Experimental results

According to lab measurements, ThO2 (Fm-3m, fluorite, for Th) has an activation energy of diffusion of 6.5 eV.
In the laboratory, Ti (β, solid solution, for C, 1273 to 1973 K) shows an activation energy of diffusion of 0.82826 eV.